Reported measurements

compound & method & vacancy formation energy [eV] \\
\hline
GaAs (neutral Ga vacancy, effective formation enthalpy (depends on As vapour pressure), for Ga) & experiment & 3.26 \\